## Mg(OH)2 (1s, for O)
Experimental results
core-level binding energy: 530.9 eV

## Ca1.97Sm0.03GaNbO6 (Pnma, powder, double perovskite, 3d3/2, C 1s referenced, for Nb)
Experimental results
core-level binding energy: 209.74 eV

## Ni0.947Ir0.053 (4f7/2, relative to Fermi level, for Ir)
Experimental results
core-level binding energy: 60.15 eV

## CaO (Ca 3p, for Ca)
Experimental results
core-level binding energy: 25 eV

## ZrO2 (Zr 3d5/2, for Zr)
Experimental results
core-level binding energy: 182.6 eV

## Se (3p1/2, for Se)
Experimental results
core-level binding energy: 167 eV

## SiC (P63mc, (0001) face, 4H, Si 2p, relative to valence band maximum, not Fermi level, for Si)
Experimental results
core-level binding energy: 98.98 eV

## Si (amorphous, film, Si 2p peak maximum, hydrogenated film, referenced to Ar 2p3/2 set at 242 eV, for Si)
Experimental results
core-level binding energy: 99.2 eV

## NaAlSi3O8 (P-1, albite, 2p, natural mineral, for Al)
Experimental results
core-level binding energy: 74.65 eV

## Ge (3d, bulk component, for Ge)
Experimental results
core-level binding energy: 28.96 eV

## CeFe4Sb12 (2p3/2, for Fe)
Experimental results
core-level binding energy: 706.8 eV

## Pd (3d5/2, for Pd)
Experimental results
core-level binding energy: 335.1 eV

## Si (2p, (100) substrate under thin SiC layer, for Si)
Experimental results
core-level binding energy: 99.1 eV

## Cd (4d5/2, for Cd)
Experimental results
core-level binding energy: 10.47 eV

## CeO2 (3d5/2, Ce(IV) signal, relative to vacuum level, for Ce)
Experimental results
core-level binding energy: 905.8 eV

## Ba0.9Ca0.1MnO3 (powder, 2H hexagonal perovskite, Mn 2p3/2, Mn(IV) component; minor secondary phases present, for Mn)
Experimental results
core-level binding energy: 642.3 eV

## Au (4d5/2, for Au)
Experimental results
core-level binding energy: 335 eV

## Os (4d3/2, for Os)
Experimental results
core-level binding energy: 290 eV

## CdSO4 (S 2p, sulfate, for S)
Experimental results
core-level binding energy: 168.7 eV

## Bi2O3 (powder, α, 4f7/2, for Bi)
Experimental results
core-level binding energy: 159.3 eV

## PrH3 (5p3/2, for Pr)
Experimental results
core-level binding energy: 19.8 eV

## Ge (Ge 3d, zero-valent bulk Ge, for Ge)
Experimental results
core-level binding energy: 29.8 eV

## Mo (4p3/2, for Mo)
Experimental results
core-level binding energy: 35.5 eV

## FeOOH (goethite, Fe 2p3/2, for Fe)
Experimental results
core-level binding energy: 711 eV

## KF (powder, 2p3/2, relative to vacuum, charging-corrected with C 1s = 290.0 eV, for K)
Experimental results
core-level binding energy: 297.9 eV

## Bi2O3 (1s, referenced to C 1s at 285.0 eV, for O)
Experimental results
core-level binding energy: 530 eV

## TiO2 (film, Ti 2p3/2, Ti4+ component fitted in mixed-oxide micro-arc oxidation coating, for Ti)
Experimental results
core-level binding energy: 459 eV

## K3Cr(CN)6 (3p, for Cr)
Experimental results
core-level binding energy: 44 eV

## Gd (4s1/2, for Gd)
Experimental results
core-level binding energy: 383 eV

## Sm2SrAl2O7 (powder, 3d3/2, for Sm)
Experimental results
core-level binding energy: 1111.5 eV

## Pb (5d3/2, for Pb)
Experimental results
core-level binding energy: 20.3 eV

## Cs2Mo(NO)2Cl4 (Mo 3d5/2, for Mo)
Experimental results
core-level binding energy: 231.3 eV